composition, source, Young's modulus [GPa]
La, experimental, 38
Al2O3 (ceramic), experimental, 406
"Al2O3 (ceramic, ceramic body)", experimental, 352
K (83 K), experimental, 3.53
"Ti (polycrystal, α, commercially pure, 99.5 wt% Ti, annealed, 298 K)", experimental, 102.7
CrN (fcc), experimental, 400
"Be (polycrystal, standard commercial grade)", experimental, 290
"SiO2 (amorphous, fibres)", experimental, 73
"Al2O3 (ceramic, sintered)", experimental, 360
"Al (polycrystal, rolled)", experimental, 70
"Si3N4 (ceramic, hot-isostatic pressed, commercial grade)", experimental, 320
"SiC (ceramic, hot-pressed, 98% SiC, zero porosity)", experimental, 450
Yb, experimental, 24
"Al (film, sputtered, 0.2 um thick)", experimental, 70
"ZnO (approximate, value used for microwire)", experimental, 129
"Pd0.775Cu0.06Si0.165 (amorphous, as-spun metallic glass ribbon)", experimental, 94.5
SiO2, experimental, 96
Si3N4 (bulk ball), experimental, 310
ZrO2 (α), experimental, 253
"InP (F-43m, zincblende, on (111) plane, along in (111) plane)", experimental, 91.7
"CaF2 (Fm-3m, polycrystal, fluorite, natural quasi-isotropic mineral sample)", experimental, 102.5
"Al2O3 (ceramic, >99% dense, spark plasma sintered)", experimental, 398
W (1073 K), experimental, 366.2
"Be (P63/mmc, α (Mg type, hcp))", experimental, 286
"Si3N4 (ceramic, β, hot-pressed)", experimental, 320
"Pd0.6Ag0.4 (polycrystal, annealed)", experimental, 154
"SiC (ceramic, pressureless sintered, density 3.13 g/cm3)", experimental, 450
Rh, experimental, 386
"SiO2 (amorphous, film, plasma-enhanced CVD from silane)", experimental, 60
Zn (along c), experimental, 34.91
"ZrN (Fm-3m, rock salt, orientation average from single-crystal elastic constants)", experimental, 389
NaCl, experimental, 40.8